Experimental results

In the laboratory, LaCuO2.67 (powder, monoclinic) shows a monoclinic angle β of 90.214 °.

In the laboratory, Te(OH)6(NH4)2SO4 shows a monoclinic angle β of 106.75 °.

In the laboratory, KAl2(Si3AlO10)(OH)2 (muscovite, 298 K) shows a monoclinic angle β of 95.77 °.

According to lab measurements, Cs0.601Mg2.398Li0.602Si4O10F2 (hectorite, Cs-saturated) has a monoclinic angle β of 99.21 °.

In the laboratory, LaB3O6 shows a monoclinic angle β of 127.06 °.

According to lab measurements, MgMo2O7 has a monoclinic angle β of 115.26 °.

According to lab measurements, (UO2)2(SO4)2(H2O)5 (shumwayite) has a monoclinic angle β of 90.919 °.

According to lab measurements, FeMoO4 (β (MnMoO4 type, monoclinic)) has a monoclinic angle β of 106.31 °.

In the laboratory, Na2CuP2O7 (β) shows a monoclinic angle β of 115.15 °.

According to lab measurements, (NH4)5P3O10(H2O) has a monoclinic angle β of 91.06 °.

According to lab measurements, Mg(UO2)2(PO4)2(H2O)10 (saleeite) has a monoclinic angle β of 135.17 °.

In the laboratory, PbN2S2(NH3) (monoclinic) shows a monoclinic angle β of 94.4 °.

In the laboratory, Cu2(AsO4)Cl shows a monoclinic angle β of 91.12 °.

In the laboratory, K2Zn(H2O)6(SO4)2 shows a monoclinic angle β of 104.8 °.

According to lab measurements, VTiO3OH (tivanite) has a monoclinic angle β of 129.79 °.

According to lab measurements, RbSm(SO4)2(H2O)4 (powder, monoclinic) has a monoclinic angle β of 97.1 °.

In the laboratory, Zr(HPO4)2(H2O) (α-ZrP, monoclinic layered) shows a monoclinic angle β of 111.5 °.

In the laboratory, K2.35Cu0.825(Cu3O)2(PO4)4 (monoclinic 2x2x2 shchurovskyite-type superstructure) shows a monoclinic angle β of 90.77 °.

In the laboratory, CsMo2P3O13 (β) shows a monoclinic angle β of 107.06 °.

According to lab measurements, EuI2 (monoclinic) has a monoclinic angle β of 98 °.

In the laboratory, CsHg(SCN)3 (monoclinic) shows a monoclinic angle β of 108.39 °.

In the laboratory, Na2Mn8(Si11AlO29)(OH)7(H2O)11 (eggletonite) shows a monoclinic angle β of 93.95 °.

In the laboratory, Ga20Ni11U4 (Ga21Ni10Ho4 type variant) shows a monoclinic angle β of 124.71 °.

In the laboratory, Y2NiMnO6 (double perovskite) shows a monoclinic angle β of 89.74 °.

According to lab measurements, MnGaF5 (α, monoclinic) has a monoclinic angle β of 115.7 °.

According to lab measurements, CuAg3Pb4Sb12S24 (nakaséite) has a monoclinic angle β of 90 °.

In the laboratory, NbI5 (monoclinic) shows a monoclinic angle β of 109.1 °.

In the laboratory, Gd0.24Y0.76Ca4O(BO3)3 shows a monoclinic angle β of 101.18 °.

In the laboratory, NH4MnF4(H2O)2 shows a monoclinic angle β of 131.85 °.

In the laboratory, CoSO4(H2O)7 (bieberite) shows a monoclinic angle β of 105.3 °.

According to lab measurements, Y2Be2Si2O8(OH)2 (hingganite-(Y), gadolinite type, synthetic) has a monoclinic angle β of 89.65 °.

In the laboratory, Ba2CeIrO6 shows a monoclinic angle β of 89.98 °.